Experimental results

compound, source, density [g/cm³]
CuSe (klockmannite), experimental, 6.1
"C (Fd-3m, diamond, from specific gravity)", experimental, 3.5
"CaCO3 (calcite, given as specific gravity)", experimental, 2.7
HgS (metacinnabar), experimental, 7.7
"Np (α, from crystal structure data)", experimental, 20
"CaMoO4 (powellite, Ho-doped)", experimental, 4.3
"CuCl (nantokite, measured specific gravity)", experimental, 4.1
PbFe(AsO4)(OH) (gabrielsonite), experimental, 6.7
"Cd3Pb3TeP2O14 (polycrystal, trigonal, calculated from X-ray cell)", experimental, 6.6
Pb (nominal density), experimental, 11
LaB6, experimental, 4.6
"PtMnSb (F-43m, C1b, slowly cooled from 850 C, ordered)", experimental, 10
K2H2P2O7(H2O)0.5 (C2/c), experimental, 2.3
"Mn5Al4Si5O21(H2O)3 (sursassite, calculated from unit cell)", experimental, 3.2
"Li (cubic, 293 K)", experimental, 0.53
"Y4Si3S12 (trigonal, X-ray density)", experimental, 3.5
"Tl2Ge2S5 (monoclinic, X-ray density)", experimental, 5
Ca3SiO5 (298 K), experimental, 3.1
KBH4, experimental, 1.2
MoO3 (molybdite), experimental, 4.7
"CaTiSiO5 (sphene, natural, minor Nb, Sr and rare earths)", experimental, 3.5
"Cu2SnS3 (tetragonal, directly measured)", experimental, 4.6
"NiSnZr (F-43m, powder, MgAgAs type, X-ray density)", experimental, 7.8
K2B4O7(H2O)5 (monoclinic), experimental, 1.7